Task: give the experimental result for Al2O3 (ceramic, at 1 MHz, 99.5% sintered).
Answer: static permittivity 9.4

Q: What static permittivity has been measured for Ba2NaNb5O15 (orthorhombic, Y-cut thickness-shear transducer plate, along b)?
A: 227.

Q: What static permittivity has been measured for SiO2 (α-quartz, clamped, constant strain, along a)?
A: 4.42.

Task: give the experimental result for BaTiO3 (ferroelectric single crystal, along a).
Answer: static permittivity 4400

Q: What static permittivity has been measured for Sr(Yb0.5Ta0.5)O3 (ceramic, perovskite, microwave frequency)?
A: 26.

Q: What static permittivity has been measured for SrSO4 (celestine, principal axis 1)?
A: 7.7.

Task: give the experimental result for Mg2Ge.
Answer: static permittivity 21.7

Task: give the experimental result for Al2O3 (nominal value).
Answer: static permittivity 8.8

Q: What static permittivity has been measured for Co(NH4)2(SO4)2(H2O)6 (along c)?
A: 5.58.

Q: What static permittivity has been measured for BaZnSi3O8 (ceramic, plagioclase, at 15.4 GHz, sintered at 1100 C)?
A: 6.6.

Task: give the experimental result for GaSb (F-43m, zincblende).
Answer: static permittivity 15.5

Task: give the experimental result for Ga2O3.
Answer: static permittivity 10